Measured properties

According to lab measurements, AgGaTe2 (I-42d, powder, chalcopyrite, 301 K) has a unit cell of a = 6.32 Å, c = 11.98 Å.